Experimental results

LaCrO3 by measurement -> Néel temperature 282 K
La1.5Ca0.5CoO4 by measurement -> Néel temperature 52 K
YBa2Cu3O6.15 (approximate value) by measurement -> Néel temperature 400 K
FeF3 (rhombohedral) by measurement -> Néel temperature 362 K